By experiment, one obtains for AlSb a microindentation hardness of 400 kgf/mm².
Measurements on USi (orthorhombic) yield a microindentation hardness of 745 kgf/mm².
Measurements on B4C (30 g load) yield a microindentation hardness of 4950 kgf/mm².
By experiment, one obtains for VC (50 g load, 293 K) a microindentation hardness of 2950 kgf/mm².
By experiment, one obtains for Bi0.081Sb0.919 (polycrystal, solid-solution grain in air-cooled alloy, composition from hardness calibration curve, 298 K) a microindentation hardness of 72 kgf/mm².
By experiment, one obtains for Sb4Te7Ge (298 K) a microindentation hardness of 45 kgf/mm².
By experiment, one obtains for NbB (orthorhombic, 50 g load) a microindentation hardness of 2200 kgf/mm².
By experiment, one obtains for LuB2C2 a microindentation hardness of 1550 kgf/mm².
Measurements on TaB2 (hexagonal) yield a microindentation hardness of 1700 kgf/mm².
By experiment, one obtains for Pb6Sb14S27 (zinkenite, natural mineral, mean value) a microindentation hardness of 178 kgf/mm².
Measurements on ZrB12 (Fm-3m, D2f (UB12 type)) yield a microindentation hardness of 2500 kgf/mm².
Measurements on Ni0.1Ag0.9 (film, electrodeposited, supersaturated solid solution) yield a microindentation hardness of 150 kgf/mm².
Measurements on NbC (fcc, 50 gf load) yield a microindentation hardness of 2060 kgf/mm².
By experiment, one obtains for WCoB (polycrystal, orthorhombic) a microindentation hardness of 4650 kgf/mm².
Measurements on CuTlSe2 (I-42d, polycrystal, chalcopyrite) yield a microindentation hardness of 90 kgf/mm².
By experiment, one obtains for MoSi2 (100 g load) a microindentation hardness of 1300 kgf/mm².
Measurements on ThSi2 yield a microindentation hardness of 1120 kgf/mm².
Measurements on V63Re12Si25 (Pm-3n, Cr3Si type, solid solution saturated at 800 C) yield a microindentation hardness of 1780 kgf/mm².
Measurements on Al0.9961Cu0.0039 (polycrystal, solid-solution grain in air-cooled alloy, composition from hardness calibration curve, 298 K) yield a microindentation hardness of 36 kgf/mm².
Measurements on MoS2 yield a microindentation hardness of 26 kgf/mm².
Measurements on CaSiO3 yield a microindentation hardness of 1000 kgf/mm².
Measurements on Be (film, deposited at 625-685 °C, 298 K) yield a microindentation hardness of 168 kgf/mm².
Measurements on Si3N4 yield a microindentation hardness of 1700 kgf/mm².